GaInO3 has a band gap of around 3.3 eV. For AgGaSiSe4, the band gap is 2.63 eV.